Laboratory data

composition	density (measured) [g/cm³]
MgV3O8 (orthorhombic, observed density)	3.4
CuSeO3(H2O)2 (P212121, chalcomenite)	3.3
Fe3O4 (Fd-3m, magnetite, approximate specific gravity of mineral)	5.2
Yb (ccp (α), 298 K)	7
Pb3.45Sb2.55S6.55Cl1.45 (orthorhombic, calculated from X-ray cell)	6
Fe3C (Pnma, cementite, orthorhombic, from 0-30 GPa compression fit, 300 K)	7.7
TlPbAs3S6 (edenharterite, calculated from X-ray cell)	5.1
As2O3 (claudetite, polymeric form)	4.2
PbO2 (tetragonal, 298 K)	9.6
Se (P21/c, γ monoclinic (Se8 rings))	4.3
Ag3SbS3 (R3c, pyrargyrite, 299 K)	5.9
LaFeO3 (perovskite, from unit-cell volume)	6.6
Pb2SO5 (lanarkite, specific gravity)	6.9
K2.15Pb1.70Sb8.15Se15 (monoclinic, calculated from X-ray cell, 298 K)	5.7
Ca5(PO4)3(OH) (P63/m, hydroxyapatite)	3.1
Cu3AsS4 (enargite, natural mineral, 1.2% Fe, 0.6% Zn)	4.5